Values from experiment

Measurements on Au (373 K) yield a Seebeck coefficient of 2.2 μV/K.
By experiment, one obtains for Rh (1000 K) a Seebeck coefficient of -1.5 μV/K.
By experiment, one obtains for Yb2Pd3Ge5 (Ibam, polycrystal, U2Co3Si5 type, nearly constant over whole measured temperature range) a Seebeck coefficient of -1.07 μV/K.
By experiment, one obtains for Ti (older Pb reference scale, 200 K) a Seebeck coefficient of 2 μV/K.
By experiment, one obtains for Mo2C a Seebeck coefficient of -1.9 μV/K.
Measurements on CuCr2Se4 (Fd-3m, spinel, 298 K) yield a Seebeck coefficient of 16 μV/K.
By experiment, one obtains for Cd (older Pb reference scale, 300 K) a Seebeck coefficient of 2.56 μV/K.
By experiment, one obtains for NbC0.855 a Seebeck coefficient of -5.8 μV/K.